Measured properties

[experimental] Fe2O3 (R-3c, haematite, calibrant value, for Fe): hyperfine field = 515 kOe
[experimental] Fe3O4 (magnetite, stoichiometric, sextet of 59.8% area, for Fe, 298 K): hyperfine field = 461 kOe
[experimental] Fe3Al (A site, ordered alloy, for Fe, 298 K): hyperfine field = 211 kOe
[experimental] Fe (at dilute 119Sn impurity in iron foil, for Sn, 283 K): hyperfine field = 78.5 kOe
[experimental] Fe2O3 (powder, maghemite, A (tetrahedral) site, for Fe, 300 K): hyperfine field = 501 kOe
[experimental] Fe2O3 (amorphous, film, thick film, for Fe, 5 K): hyperfine field = 470 kOe
[experimental] LiFePO4 (olivine, for Fe, 20 K): hyperfine field = 122.9 kOe
[experimental] Fe(OH)3(H2O)0.9 (amorphous, for Fe, 4 K): hyperfine field = 460 kOe
[experimental] V2O3.02 (polycrystal, 57Fe-doped sample, for Fe, 4.2 K): hyperfine field = 452 kOe
[experimental] DyFe2H4.5 (Fd-3m, cubic C15, lower-field Dy site, about 1:1 population, for Dy, 4.2 K): hyperfine field = 5190 kOe
[experimental] Ca0.9Gd2.1Sn0.9Fe4.1O12 (garnet, octahedral a site, for Sn, 290 K): hyperfine field = 30 kOe
[experimental] Fe3O4 (Fd-3m, spinel, octahedral Fe2.5+, for Fe, 298 K): hyperfine field = 461 kOe
[experimental] CrFeO3 (R-3c, corundum, for Fe, 295 K): hyperfine field = 429 kOe
[experimental] FeCr2S4 (Fd-3m, spinel, Fe2+ site, for Fe): hyperfine field = 206 kOe
[experimental] LiFePO4 (olivine, for Fe, 48 K): hyperfine field = 26.2 kOe
[experimental] Fe0.918C0.082 (martensite, Fe with first-nearest-neighbour C, unaged martensite, for Fe): hyperfine field = 280 kOe
[experimental] CaTi0.20Fe0.80O2.60 (tetrahedral site, for Fe, 4.2 K): hyperfine field = 453 kOe
[experimental] Fe0.96Co0.04 (film, Fe with no Co in first two shells, electrodeposited, for Fe): hyperfine field = 332 kOe
[experimental] Pd2MnSb (Fm-3m, powder, L2_1, Sb site, approximate value, for Sb): hyperfine field = 600 kOe
[experimental] DyFe2H4.5 (Fd-3m, cubic C15, higher-field Dy site, about 1:1 population, for Dy, 4.2 K): hyperfine field = 5680 kOe
[experimental] Cs2FeF5 (extrapolated to 0 K, for Fe, 0 K): hyperfine field = 340 kOe
[experimental] Cu3(Fe(CN)6)2 (for Fe, 4.2 K): hyperfine field = 266 kOe
[experimental] Sr0.85La0.15FeO2.575 (brownmillerite-type, proposed trigonal-bipyramidal site, for Fe, 298 K): hyperfine field = 488 kOe
[experimental] Au4Mn (for Au): hyperfine field = 847 kOe